Measured properties

Q: What refractive index has been measured for Ba0.835Mg0.67Al10.33O17 (β''-alumina, in the basal plane)?
A: 1.687.

Task: give the experimental result for GaP (infrared).
Answer: refractive index 2.9

Q: What refractive index has been measured for SiO2 (at 50000 nm, α-quartz, in the basal plane)?
A: 2.214.

Q: What refractive index has been measured for Rb2Zn(SO4)2(H2O)6 (at 431 nm, monoclinic, greatest principal value)?
A: 1.5077.

Task: give the experimental result for AgCl (at 2200 nm).
Answer: refractive index 2.01

Task: give the experimental result for CaAlB3O7 (Cmme, at 589 nm, johachidolite, middle principal value).
Answer: refractive index 1.717

Q: What refractive index has been measured for Na2(UO2)2V2O8(H2O)6 (at 589 nm, strelkinite, biaxial crystal)?
A: 1.881.

Task: give the experimental result for Na2Cu(CO3)2(H2O)3 (at 589 nm, chalconatronite).
Answer: refractive index 1.53